Measured properties

According to lab measurements, Bi2Sr2CaCu2O8 (Bi-2212, pseudotetragonal subcell) has a unit cell of a = 3.83 Å, c = 30.71 Å.
In the laboratory, Cs (Im-3m, bcc, 293 K) shows a unit cell of a = 6.176 Å.
In the laboratory, CeAl3(AsO4)2(OH)6 (R-3m, alunite-type) shows a unit cell of a = 7.029 Å, c = 16.517 Å.
According to lab measurements, Ca10Si6O21Cl2 has a unit cell of a = 18.66 Å, b = 14.11 Å, c = 18.14 Å.
In the laboratory, DyCr3S6 (orthorhombic) shows a unit cell of c = 10.6 Å.
In the laboratory, CuInS2 (298 K) shows a unit cell of a = 5.52 Å.
In the laboratory, HoBa2Cu3O6.10 (P4/mmm, tetragonal, 10 K) shows a unit cell of a = 3.855 Å, c = 11.792 Å.
According to lab measurements, OsSi2.4 (OsGe2 type) has a unit cell of a = 8.77 Å, b = 3 Å, c = 7.38 Å.
In the laboratory, Mn4Si7 (P-4c2, 298 K) shows a unit cell of c = 17.54 Å.
According to lab measurements, Ni(OH)1.5Br0.5 (P-3m1, C6 type) has a unit cell of a = 3.18 Å, c = 5.8 Å.
According to lab measurements, Co0.05Mg0.95Al2O4 (Fd-3m, spinel, quenched from 1473 K) has a unit cell of a = 8.084 Å.
In the laboratory, Mn (α, cubic, 293 K) shows a unit cell of a = 8.914 Å.
According to lab measurements, TiAl2 (orthorhombic, in two-phase Ti-62at.%Al alloy) has a unit cell of b = 3.99 Å, c = 4.12 Å.
In the laboratory, Cr2Al (C48) shows a unit cell of a = 3.004 Å, c = 8.647 Å.
In the laboratory, DyAl3Cl12 (P3112, trigonal) shows a unit cell of a = 10.492 Å, c = 15.636 Å.
According to lab measurements, ErFeO3 (orthorhombic, Pbnm setting) has a unit cell of a = 5.267 Å, b = 5.581 Å, c = 7.593 Å.
In the laboratory, Cs2MnF5(H2O) (298 K) shows a unit cell of c = 8.508 Å.
According to lab measurements, La0.9Sr0.1Ga0.8Mg0.2O3 (Pm-3m, powder, cubic perovskite, oxygen-deficient, O3-delta, 1073 K) has a unit cell of a = 3.976 Å.
According to lab measurements, YAl3 (BaPb3 type) has a unit cell of a = 6.194 Å, c = 21.138 Å.
In the laboratory, NbVTaSn (Pm-3n, polycrystal, beta-W type) shows a unit cell of a = 5.175 Å.
According to lab measurements, Ca2.98Si0.98Al0.04O5 (R3m, R, hexagonal axes, 1473 K) has a unit cell of a = 7.135 Å, c = 25.586 Å.
In the laboratory, BiSI (I, 298 K) shows a unit cell of a = 8.519 Å, b = 10.177 Å, c = 4.172 Å.
According to lab measurements, Fe(ClO4)2(H2O)6 (H4_11 type) has a unit cell of a = 15.61 Å, c = 5.25 Å.
In the laboratory, NiFe2O4 (Fd-3m, spinel) shows a unit cell of a = 8.41 Å.